compound	refractive index (lab-measured)
As2O3 (at 589 nm, arsenolite)	1.754
SiO2 (at 589 nm, cristobalite, single value)	1.48
Ca2P2O7 (at 589 nm, α (high-temperature form), orthorhombic, greatest principal value)	1.605
ZnSiF6(H2O)6 (at 656.3 nm, hexagonal, along c)	1.3938
Ca2NaMn2(VO4)3 (Ia-3d, at 589 nm, palenzonaite, garnet type, natural mineral, minor As and Si substitution)	1.965
CaCO3 (R-3c, at 400 nm, calcite, relative to air, in the basal plane, 293 K)	1.682
Mg0.23Zn0.77O (film, at 427 nm, hexagonal, on quartz substrate)	1.949
Cu (at 750 nm)	0.12
Se (at 344 nm, along c)	3.3908
(Bi2O3)(UO3)2(H2O)3 (at 589 nm, uranosphaerite, middle principal value)	1.985
HgS (at 633 nm, trigonal, class 32, in the basal plane)	2.885
CsBr (at 1529.5 nm)	1.6725
TlCl (n_infinity, electronic long-wavelength limit)	2.136
FeO (at 550 nm)	2.38
AsS (P21/c, at 589 nm, realgar, least principal value)	2.538
LiNaZrSi6O15 (at 589 nm, zektzerite, least principal value)	1.582